formula, source, linear thermal expansion coefficient [10⁻⁶/K]
"ZrMo2O8 (Pa-3, cubic γ, 11 to 573 K)", experimental, -5
Cu3Sn (orthorhombic ε), experimental, 19
"Te (crystalline, 293 K)", experimental, 17
"Mg2Al4Si5O18 (ceramic, cordierite, 293 to 1273 K)", experimental, 1.7